Reported measurements

- Fe0.2Cu0.8 (fcc, nanocrystalline metastable alloy): unit cell (measured) a = 3.639 Å
- SnS2 (hexagonal): unit cell (measured) a = 3.638 Å, c = 5.88 Å